Reported measurements

composition & method & thermal conductivity [W/(m K)] \\
\hline
ThO2 (373 K) & experiment & 10 \\
Al2O3 & experiment & 30 \\
Si3N4 (ceramic, HIPed 2400 °C, perpendicular to pressing direction, 3.5 wt% Y2O3 additive, 298 K) & experiment & 102 \\
Nb (Im-3m, bcc, 293 K) & experiment & 54 \\
Cu (residual resistivity ratio 300, 160 K) & experiment & 421 \\
Re (polycrystal, 80 K) & experiment & 63 \\
Zn (at 0 or 20 C, 293 K) & experiment & 113 \\
Al (high purity, 293 K) & experiment & 230 \\
C (polycrystal, graphite, pyrolytic graphite, highly oriented, processed below 2500 C, in the basal plane, 533 K) & experiment & 346 \\
C (polycrystal, graphite, fired graphite, 293 K) & experiment & 140 \\
Au (approximate, 298 K) & experiment & 312 \\
Cu0.787Ni0.213 (composition converted from weight %, 293.15 K) & experiment & 34 \\